Values from experiment

As measured, Cr2O3 (R-3c, corundum) is found to have a Knoop hardness of 29 GPa.
As measured, Al6Si2O13 (ceramic, mullite, as received, load 2.94 N) is found to have a Knoop hardness of 12 GPa.
W2C was studied experimentally, and its Knoop hardness equals 29 GPa.
As measured, LaB6 ((100) face, load 1.96 N, flux-grown, long indenter diagonal along [011], along [011]) is found to have a Knoop hardness of 16 GPa.
Al2O3 (hexagonal) was studied experimentally, and its Knoop hardness equals 23 GPa.
BeO (ceramic, typical commercial ceramic, density 2.85 g/cm3) was studied experimentally, and its Knoop hardness equals 9.8 GPa.
As measured, V (Im-3m, bcc, maximum over indenter orientations and crystal faces) is found to have a Knoop hardness of 1 GPa.
Nb (Im-3m, bcc, maximum over indenter orientations and crystal faces) was studied experimentally, and its Knoop hardness equals 0.81 GPa.
As measured, SiO2 (quartz) is found to have a Knoop hardness of 8.2 GPa.
CeB6 (polycrystal, load 980 mN) was studied experimentally, and its Knoop hardness equals 20 GPa.
Co (P63/mmc, hcp, maximum over indenter orientations and crystal faces) was studied experimentally, and its Knoop hardness equals 2.5 GPa.
Cu ((001) face, fcc, along [110], 298 K) was studied experimentally, and its Knoop hardness equals 0.34 GPa.